Measured properties

| formula | Vickers hardness [GPa], experimental |
|---|---|
| B4.55C (polycrystal, rhombohedral, load 50 gf, dwell 15 s) | 39.2 |
| VN1.00 (Fm-3m, B1 (NaCl), 300 K) | 5.7 |
| ZrB2 (P6/mmm, C32, 50 g load) | 21.6 |
| CuAl2 (polycrystal, θ, 49 N load) | 4.2 |
| Ti3GeC2 (polycrystal, 312 MAX phase, 10 N load, fine-grained) | 5 |
| Ga2O3 (C2/m, (100) face, β) | 8.5 |
| BN (F-43m, polycrystal, cubic, nanostructured, very fine grain size, made from h-BN) | 85 |
| WC (hexagonal, microhardness, approximate, 298 K) | 18 |
| Al2O3 (R-3c, sapphire) | 22 |
| MoSi2 (ceramic, tetragonal, hot pressed and HIPed, 98.9% dense, 98 N load, 43 um grains) | 9.4 |
| Nb (bcc, Meyer hardness, 1.08 HV, load about 2 N) | 0.972 |
| Cu (annealed) | 0.25 |
| Al41.8Cu57.2B1 (approximant) | 7.1 |
| LaPO4 (ceramic, bulk, sintered at 1450 C) | 4.5 |
| ZrB2 (ceramic, pressureless sintered, 98% dense) | 14.5 |
| Au (bulk reference value) | 0.216 |
| Zr | 0.903 |
| Ga2Se3 (α (or δ), 50 g load) | 3.57 |
| Zr2WP2O12 (ceramic, sintered with MgO additive, about 97% dense) | 4.4 |
| Al5FeSi (β(AlFeSi), monoclinic) | 5.8 |
| Co | 1.2 |
| Ni3Al (298 K) | 2.25 |
| Al2O3 ((0001) face, Meyer hardness, 1.08 HV, load about 2 N) | 22.032 |
| Dy0.66Si9Al3O1N15 (ceramic, α-SiAlON, nominal composition, some AlN' grains, hot pressed 1600 C 60 min, 298 K) | 19.98 |